ZnHg3S2Cl4
Gap: 2.65 eV

Hg2Mg
Gap: 0 eV